Laboratory data

By experiment, one obtains for Tl (metallic Tl segregated in Rb-Tl doped C60 powder) a superconducting temperature of 2.4 K.
By experiment, one obtains for V3Ga a superconducting temperature of 14.8 K.
By experiment, one obtains for CaSi2 (tetragonal) a superconducting temperature of 1.58 K.
By experiment, one obtains for YBa2Cu3O6.95 (approximate, maximum versus oxygen content) a superconducting temperature of 94 K.
Measurements on ErRh4B4 (zero-disorder value) yield a superconducting temperature of 9.4 K.
Measurements on Bi1.8Pb0.2Ca2Sr2Cu3O10 (zero resistance) yield a superconducting temperature of 105 K.
Measurements on Be0.957Re0.043 (Be22Re type) yield a superconducting temperature of 9.62 K.
Measurements on Bi2Sr2CaCu2O8 (Bi2212, oxygen content 8-δ) yield a superconducting temperature of 90 K.
Measurements on YBa2Cu3O7 (ceramic, onset, sample 1, oxygen content not determined) yield a superconducting temperature of 92 K.
Measurements on Nd1.85Ce0.15CuO4 (film, laser-deposited on SrTiO3) yield a superconducting temperature of 20 K.
Measurements on YBa2Cu3O7 (ceramic, approximate, oxygen content near 7) yield a superconducting temperature of 90 K.
Measurements on Zr0.75Nb0.25 (quenched) yield a superconducting temperature of 8.3 K.
Measurements on YBa2Cu3O7 (ceramic, orthorhombic 123, annealed in flowing oxygen) yield a superconducting temperature of 90 K.
Measurements on RhW (P63/mmc, A3, approximate) yield a superconducting temperature of 3.4 K.
By experiment, one obtains for YBa2Cu3O7 (approximate, for oxygen deficiency x approaching 0) a superconducting temperature of 90 K.
By experiment, one obtains for La3In a superconducting temperature of 10.5 K.
By experiment, one obtains for Tl2Ba2CuO6 (oxygen excess delta, unspecified; approximate) a superconducting temperature of 15 K.
Measurements on Bi2Sr2CaCu2O8 (body-centered tetragonal) yield a superconducting temperature of 92 K.
By experiment, one obtains for Ti0.6Nb0.4 (nominal composition) a superconducting temperature of 8.8 K.
Measurements on CeCu2Si2 (body-centred tetragonal) yield a superconducting temperature of 0.6 K.
By experiment, one obtains for Tl2Ca2Ba2Cu3O10 (I4/mmm, approximate maximum value) a superconducting temperature of 128 K.
Measurements on MgB2 (polycrystal, synthesised at 600 C for 24 h) yield a superconducting temperature of 38.2 K.
Measurements on Mo78Ir22 (Pm-3n, A15) yield a superconducting temperature of 8.5 K.
Measurements on Ba2Ca2Cu3O8 (0223, highest reported, nominal oxygen content) yield a superconducting temperature of 120 K.